compound	transition pressure (measured) [GPa]
NH4HSO4 (between modifications III and IV, 450 K)	0.5541